Measured properties

| composition | resistivity [μΩ cm], experimental |
|---|---|
| Fe0.821Co0.172Cr0.007 (polycrystal, textured sheet, nominal composition, percentages taken as weight) | 24.6 |
| Cu0.9439Sn0.0561 (polycrystal, 10 wt% Sn) | 16 |
| Al0.9889Mg0.0111 (300 K) | 3.26 |
| Ru (cph, in the basal plane, 293.15 K) | 7.29 |